Reported measurements

In the laboratory, BiOBr shows a band gap of 2.75 eV.
In the laboratory, ScP (p to d gap) shows a band gap of 1.1 eV.
In the laboratory, TlGaSe2 (indirect) shows a band gap of 1.93 eV.
According to lab measurements, SiO2 (quartz, indirect, 298 K) has a band gap of 9.3 eV.
According to lab measurements, CdSnAs1.4P0.6 (direct, 300 K) has a band gap of 0.56 eV.
In the laboratory, Ba2.77Sb2.16SnS8 (orthorhombic) shows a band gap of 1.5 eV.
According to lab measurements, LiNbO3 (doped with 0.003 wt% Gd and 0.65 wt% Mg) has a band gap of 3.62 eV.
In the laboratory, HfO2 (film, thin gate dielectric film on Si, local tunnelling gap, scanning tunnelling spectroscopy) shows a band gap of 4.6 eV.
In the laboratory, CeO2 (approximate value) shows a band gap of 3.2 eV.
According to lab measurements, Bi2Te2Se (n-type) has a band gap of 0.3 eV.
In the laboratory, Cu2ZnGeS4 shows a band gap of 2.04 eV.
In the laboratory, C (Fd-3m, diamond, indirect, 300 K) shows a band gap of 5.45 eV.
According to lab measurements, Si (indirect, approximate absorption onset, 300 K) has a band gap of 1.1 eV.
In the laboratory, MoTe2 (bulk) shows a band gap of 1.0 eV.
In the laboratory, ZnRh2O4 (normal spinel, approximate value, ligand-field gap) shows a band gap of 2.1 eV.
In the laboratory, AgGaS2 (I-42d, chalcopyrite, direct, 300 K) shows a band gap of 2.69 eV.